Reported measurements

Experiments find that V (adiabatic, 0 K) has an elastic constant C44 of 46 GPa.

Experiments find that Os has an elastic constant C44 of 270 GPa.

Experiment gives SiO2 (quartz (trigonal), 298 K) an elastic constant C44 of 58.2 GPa.

Experiment gives W an elastic constant C44 of 151.4 GPa.

Experiments find that UO2 (298 K) has an elastic constant C44 of 64.1 GPa.

Experiment gives Sc (P63/mmc, α, hcp, 300 K) an elastic constant C44 of 27.7 GPa.

Experiment gives TiO2 (P42/mnm, rutile, 293 K) an elastic constant C44 of 125 GPa.

Experiments find that ZnS (sphalerite, 298 K) has an elastic constant C44 of 44.6 GPa.

Experiment gives CdSe an elastic constant C44 of 13.2 GPa.

Experiments find that Ge (Fd-3m, diamond, 298 K) has an elastic constant C44 of 67.98 GPa.

Experiment gives AlAs (F-43m, zinc blende, 300 K) an elastic constant C44 of 59.5 GPa.

Experiments find that Co2SiO4 (700 K) has an elastic constant C44 of 44.7 GPa.